Reported measurements

Measurements on GaAs yield a linear thermal expansion coefficient of 5.2 10⁻⁶/K.

Measurements on KCl (550 K) yield a linear thermal expansion coefficient of 45.6 10⁻⁶/K.

By experiment, one obtains for ZnS (grade ZnS(m)) a linear thermal expansion coefficient of 6.8 10⁻⁶/K.

By experiment, one obtains for Mo (293 K) a linear thermal expansion coefficient of 5.35 10⁻⁶/K.

Measurements on Si3N4 (ceramic, hot isostatically pressed reaction-bonded, 293 to 1273 K) yield a linear thermal expansion coefficient of 3.2 10⁻⁶/K.

Measurements on Be (hcp) yield a linear thermal expansion coefficient of 11.4 10⁻⁶/K.

By experiment, one obtains for Tl (α, 373 K) a linear thermal expansion coefficient of 29.9 10⁻⁶/K.

By experiment, one obtains for MgAl2O4 (313 K) a linear thermal expansion coefficient of 5.9 10⁻⁶/K.

Measurements on LiGaSi2O6 (polycrystal, crystallized from glass, 8 h at 950 C) yield a linear thermal expansion coefficient of 4 10⁻⁶/K.

By experiment, one obtains for Cr2O3 a linear thermal expansion coefficient of 9 10⁻⁶/K.

By experiment, one obtains for SiC (slope of expansion curve, 331 to 350 K) a linear thermal expansion coefficient of 3.158 10⁻⁶/K.

By experiment, one obtains for Bi2Sr2Ca2Cu3O10 (high-Tc phase, tetragonal, Pb-doped, nominal cation composition, along c, 298 to 1100 K) a linear thermal expansion coefficient of 29 10⁻⁶/K.

Measurements on Al2O3 (R-3c, sapphire, nominal handbook value) yield a linear thermal expansion coefficient of 5.8 10⁻⁶/K.

Measurements on BeO (ceramic, mean coefficient up to this temperature, 473 K) yield a linear thermal expansion coefficient of 6 10⁻⁶/K.

Measurements on Y2W3O12 (along c, 473 to 1173 K) yield a linear thermal expansion coefficient of -6.2 10⁻⁶/K.

By experiment, one obtains for Ba8Al16Si30 (Pm-3n, type-I clathrate, sample B, 320 K) a linear thermal expansion coefficient of 9 10⁻⁶/K.